Measured properties

As measured, SrFe2As2 (orthorhombic, approximate, for Fe) is found to have an ordered moment of 1 μB.
As measured, Er0.8Dy0.2 (basal-plane component of cone, average per rare-earth atom, in the basal plane, 4.2 K) is found to have an ordered moment of 6 μB.
Ho2Ru2O7 (Fd-3m, pyrochlore, below 1.4 K, for Ru) was studied experimentally, and its ordered moment equals 1.8 μB.
As measured, DyGa2 (P6/mmm, for Dy, 4.2 K) is found to have an ordered moment of 7.5 μB.
UAs (Fm-3m, NaCl type, type I phase, just above the 63 K moment-jump transition, for U) was studied experimentally, and its ordered moment equals 1.9 μB.
DyVO4 (for Dy, 1.5 K) was studied experimentally, and its ordered moment equals 8.6 μB.
As measured, Ho (P63/mmc, hcp, screw component of conical structure, below 20 K, for Ho, in the basal plane) is found to have an ordered moment of 9.5 μB.
Mn (I-43m, α-Mn, fourth of four inequivalent Mn sites, for Mn) was studied experimentally, and its ordered moment equals 0.25 μB.
As measured, FePd3 (ordered alloy, for Fe, 300 K) is found to have an ordered moment of 2.4 μB.
As measured, Cr (Im-3m, bcc, for Cr) is found to have an ordered moment of 0.4 μB.
As measured, Mn3Pt (Pm-3m, cubic, for Mn, 77 K) is found to have an ordered moment of 3 μB.
FeRh (Pm-3m, CsCl type, ferromagnetic phase, for Rh) was studied experimentally, and its ordered moment equals 0.9 μB.